Measured properties

compound	density (experimental) [g/cm³]
Pb2Ni3S2 (R-3m, shandite)	8.72
KAlSi3O8 (microcline, specific gravity of mineral)	2.55
CeBr3	5.07
SiO2 (tridymite, orthorhombic)	2.27
Mg2SiO4 (forsterite, 473 K)	3.2078
SrFe12O19 (M-type hexaferrite)	5.11
TiVO3(OH) (P21/c, tivanite, calculated from X-ray cell)	4.17
U (α, calculated from lattice constants)	19.07